Laboratory data

Q: What refractive index has been measured for CaF2 (Fm-3m, at 656.3 nm, fluorite, 291 K)?
A: 1.4325.

Q: What refractive index has been measured for K0.005Na0.697Ca0.298Al1.298Si2.702O8 (at 589 nm, plagioclase, heat-treated, after heat treatment, least principal value)?
A: 1.5437.

Q: What refractive index has been measured for Zn4Si2O7(OH)2(H2O) (at 589 nm, calamine (hemimorphite), middle principal value)?
A: 1.617.

Task: give the experimental result for LiH2PO3 (at 435 nm, greatest principal value).
Answer: refractive index 1.57

Task: give the experimental result for CaFeSi2O6 (at 589 nm, hedenbergite, least principal value).
Answer: refractive index 1.74

Task: give the experimental result for (NH4)2PtCl4 (least principal value).
Answer: refractive index 1.574

Task: give the experimental result for Zn2(AsO4)OH (at 589 nm, adamite, natural, reddish, Mapimi, may contain Co, middle principal value).
Answer: refractive index 1.736

Q: What refractive index has been measured for NaCl (Fm-3m, at 1600 nm, rock salt, relative to air, 293 K)?
A: 1.528.

Q: What refractive index has been measured for RbTiOPO4 (at 404.7 nm, middle principal value, 298 K)?
A: 1.8765.

Task: give the experimental result for LiTaO3 (point group 3m, in the basal plane, 303 K).
Answer: refractive index 2.175

Task: give the experimental result for K2H2P2O6(H2O)2 (at 589 nm, monoclinic, least principal value).
Answer: refractive index 1.4893

Q: What refractive index has been measured for Ni (film, at 1938 nm)?
A: 3.47.

Q: What refractive index has been measured for MgF2 (typical value, in the basal plane)?
A: 1.378.

Q: What refractive index has been measured for CaMgPO4F (C2/c, at 589 nm, isokite, middle principal value)?
A: 1.594.

Task: give the experimental result for Al7(BO3)(SiO4)3O3 (at 589 nm, dumortierite, natural red-brown gem, middle principal value).
Answer: refractive index 1.722

Task: give the experimental result for Fe2O3 (at 589 nm, maghemite).
Answer: refractive index 2.6

Task: give the experimental result for C (at 589 nm, coordination 4).
Answer: refractive index 2.42

Q: What refractive index has been measured for Ca(OH)2 (hexagonal)?
A: 1.574.

Q: What refractive index has been measured for ZnPbSiO4 (at 589 nm, middle principal value)?
A: 1.95.

Q: What refractive index has been measured for Al2O3 (at 589 nm)?
A: 1.77.

Task: give the experimental result for CsClO4 (at 589 nm, least principal value, 298 K).
Answer: refractive index 1.4752

Q: What refractive index has been measured for As2S3 (amorphous, at 560 nm, 298 K)?
A: 2.6869.

Q: What refractive index has been measured for Mn5(AsO3OH)2(AsO4)2(H2O)4 (C2/c, at 589 nm, villyaellenite, least principal value)?
A: 1.713.

Q: What refractive index has been measured for B(OH)3 (at 589 nm, greatest principal value)?
A: 1.459.

Task: give the experimental result for NaF (at 10000 nm).
Answer: refractive index 1.24

Q: What refractive index has been measured for ZrO2 (at 589 nm, baddeleyite, least principal value)?
A: 2.13.

Q: What refractive index has been measured for Fe(SO4)(OH)(H2O)7 (xitieshanite)?
A: 1.57.

Q: What refractive index has been measured for NH4H2PO4 (at 546.1 nm, approximate, in the basal plane, 298 K)?
A: 1.52.

Q: What refractive index has been measured for Au (film, at 1000 nm, evaporated)?
A: 0.194.

Q: What refractive index has been measured for Al2O3 (R-3c, at 589.3 nm, corundum, ruby (Cr-doped))?
A: 1.77.

Task: give the experimental result for Ba2TiSi2O8 (at 589 nm, fresnoite, tetragonal, along c).
Answer: refractive index 1.765

Task: give the experimental result for Gd3Ga5O12 (at 589.3 nm).
Answer: refractive index 1.9699